{"formula": "Cs2ZnCl4", "source": "experimental", "unit cell": "a = 9.74 Å, b = 7.39 Å, c = 12.97 Å"}
{"formula": "CuFe(SO4)2(OH)(H2O)4 (guildite)", "source": "experimental", "unit cell": "a = 9.786 Å, b = 7.134 Å, c = 7.263 Å"}
{"formula": "V (cubic)", "source": "experimental", "unit cell": "a = 3.02 Å"}
{"formula": "Cd(CN)2 (Pn-3m, anticuprite)", "source": "experimental", "unit cell": "a = 6.32 Å"}
{"formula": "Sn (293 K)", "source": "experimental", "unit cell": "a = 5.831 Å, c = 3.182 Å"}
{"formula": "MnFe2O4 (Fd-3m, jacobsite, spinel, 298 K)", "source": "experimental", "unit cell": "a = 8.499 Å"}
{"formula": "ZrB2 (P6/mmm, C32)", "source": "experimental", "unit cell": "a = 3.18 Å, c = 3.54 Å"}
{"formula": "YFe2", "source": "experimental", "unit cell": "a = 7.36 Å"}
{"formula": "TaSi2 (hexagonal)", "source": "experimental", "unit cell": "c = 6.564 Å"}
{"formula": "Mo2N (γ, fcc Mo with random N)", "source": "experimental", "unit cell": "a = 4.128 Å"}
{"formula": "GdSrMnO4 (I4/mmm, K2NiF4 type)", "source": "experimental", "unit cell": "a = 3.754 Å, c = 12.87 Å"}
{"formula": "ZnAs2", "source": "experimental", "unit cell": "a = 9.281 Å, b = 7.679 Å, c = 8.033 Å"}
{"formula": "Nb0.412Rh0.588 (orthorhombic)", "source": "experimental", "unit cell": "a = 2.813 Å, b = 4.818 Å, c = 4.51 Å"}
{"formula": "Zn(BrO3)2(H2O)6 (Pa-3)", "source": "experimental", "unit cell": "a = 10.34 Å"}
{"formula": "Cu1.80Fe0.05S ((FCC)1, metastable, coexisting with other modifications, 298 K)", "source": "experimental", "unit cell": "a = 5.562 Å"}
{"formula": "SrCO3 (strontianite)", "source": "experimental", "unit cell": "a = 5.106 Å, b = 8.421 Å, c = 6.032 Å"}
{"formula": "Ba2Ce3F(SiO4)3 (P63/m, apatite)", "source": "experimental", "unit cell": "a = 9.852 Å, c = 7.29 Å"}
{"formula": "CdSe", "source": "experimental", "unit cell": "a = 6.05 Å"}
{"formula": "AsF5 (P63/mmc, hexagonal)", "source": "experimental", "unit cell": "a = 5.765 Å, c = 6.419 Å"}
{"formula": "Ba0.67Ru4O8 (cell with tripled c axis)", "source": "experimental", "unit cell": "a = 9.837 Å, c = 9.374 Å"}
{"formula": "CoPS (pyrite type, possibly high-temperature form, 298 K)", "source": "experimental", "unit cell": "a = 5.422 Å"}
{"formula": "NaPb3 (Pm-3m, L1_2)", "source": "experimental", "unit cell": "a = 4.87 Å"}
{"formula": "AlCu2Mn (Fm-3m, L21 (Cu2AlMn type), high-temperature form)", "source": "experimental", "unit cell": "a = 5.947 Å"}
{"formula": "Ca5La5(SiO4)6OH (apatite, fired in N2+H2O+H2, OH content disputed)", "source": "experimental", "unit cell": "a = 9.62 Å, c = 7.12 Å"}